Experimental results

Al3.92Cr0.50Si1.58O9.79 (mullite, about 10 wt% Cr2O3, along c, 573 to 1273 K) by measurement -> linear thermal expansion coefficient 5.6 10⁻⁶/K